Measured properties

Measurements on ZnFe2O4 (Fd-3m, powder, spinel) yield a Grüneisen parameter of 0.83.
By experiment, one obtains for Fe (from measured expansion, compressibility, heat capacity, 298 K) a Grüneisen parameter of 1.6.
Measurements on Pb (high-temperature harmonic limit, corrected to fixed volume) yield a Grüneisen parameter of 2.6.
By experiment, one obtains for CaO (298 K) a Grüneisen parameter of 1.5.
By experiment, one obtains for LiF a Grüneisen parameter of 1.6.
Measurements on Li yield a Grüneisen parameter of 0.93.
Measurements on AgSbTe2 (approximate value) yield a Grüneisen parameter of 2.
Measurements on NaCl (Fm-3m, rock salt, from measured expansion, bulk modulus and heat capacity, 298 K) yield a Grüneisen parameter of 1.6.
Measurements on Mg2SiO4 (thermodynamic gamma) yield a Grüneisen parameter of 1.2.
By experiment, one obtains for Ca3Al2(SiO4)3 (grossular garnet, 1300 K) a Grüneisen parameter of 1.1.
Measurements on Th yield a Grüneisen parameter of 1.1.
Measurements on Mg2SiO4 (Fd-3m, ringwoodite, 300 K) yield a Grüneisen parameter of 1.2.
Measurements on Cu2O (cubic, from measured expansion, bulk modulus and heat capacity) yield a Grüneisen parameter of 0.23.
Measurements on SiO2 (amorphous, 298 K) yield a Grüneisen parameter of 0.036.
Measurements on Fe (Im-3m, bcc) yield a Grüneisen parameter of 1.8.
By experiment, one obtains for Gd a Grüneisen parameter of 0.5.
By experiment, one obtains for MnO (500 K) a Grüneisen parameter of 1.5.
By experiment, one obtains for CaMgSi2O6 (diopside, at normal volume (V/V0 = 1)) a Grüneisen parameter of 0.9.
Measurements on LiCl (Fm-3m, rock salt, from measured expansion, bulk modulus and Cp, 295 K) yield a Grüneisen parameter of 1.8.
By experiment, one obtains for CO2 (Pa-3, 200 K) a Grüneisen parameter of 2.3.
By experiment, one obtains for Rh (Fm-3m, fcc, 293 K) a Grüneisen parameter of 2.3.
By experiment, one obtains for KI (Fm-3m, NaCl structure, 298 K) a Grüneisen parameter of 1.4.
Measurements on Mg (at normal volume (V/V0 = 1)) yield a Grüneisen parameter of 1.5.
By experiment, one obtains for MgO (periclase) a Grüneisen parameter of 1.5.